Experiment gives Al2O3 (α, 99.2% pure, fused) a melting point of 2040 °C.
Experiment gives GeSb2Te4 (incongruent) a melting point of 615 °C.
Experiments find that Pd (Fm-3m, fcc) has a melting point of 1554 °C.
Experiment gives NH4Zn2Cl5 a melting point of 250 °C.
Experiments find that FeGe2 (incongruent) has a melting point of 840 °C.
Experiments find that Na3Zr4F19 (incongruent) has a melting point of 537 °C.
Experiment gives WB (β, congruent) a melting point of 2665 °C.
Experiment gives PCl5 (under 919 mm Hg pressure) a melting point of 167 °C.
Experiments find that Li3ZrF7 has a melting point of 640 °C.
Experiment gives B3N3H6 a melting point of -58 °C.
Experiments find that K2Cr2O7 (P21/c, β) has a melting point of 398 °C.
Experiments find that Na4GeS4 (monoclinic, incongruent, approximate) has a melting point of 660 °C.
Experiments find that S has a melting point of 114.6 °C.
Experiments find that WO2 (in N2) has a melting point of 1550 °C.
Experiments find that V17Ge31 (incongruent) has a melting point of 960 °C.
Experiments find that Y2O3 (in air) has a melting point of 2376 °C.
Experiment gives TaC (fcc) a melting point of 3800 °C.
Experiment gives MgAl2O4 (spinel, approximate) a melting point of 2135 °C.
Experiment gives NaCN a melting point of 560 °C.
Experiment gives Cu8SiS6 (congruent) a melting point of 1186 °C.
Experiments find that ZnBr2 (R-3m, trigonal) has a melting point of 394 °C.
Experiments find that Pt (approximate) has a melting point of 1755 °C.
Experiment gives CoBr2(H2O)6 a melting point of 47 °C.
Experiments find that LaSi2 (tetragonal) has a melting point of 1525 °C.
Experiments find that Na2CO3(H2O)10 (incongruent, loses water at 33.5 C) has a melting point of 34 °C.
Experiment gives Pb3(AsO4)2 a melting point of 1040 °C.
Experiment gives CoS (β', congruent) a melting point of 1195 °C.
Experiment gives LaB6 (cubic, CsCl type) a melting point of 2715 °C.
Experiment gives FeCl3 a melting point of 304 °C.
Experiment gives K2MnF4 a melting point of 795 °C.
Experiments find that CaSO4 has a melting point of 1462 °C.
Experiments find that NiSi2 (high-temperature phase) has a melting point of 993 °C.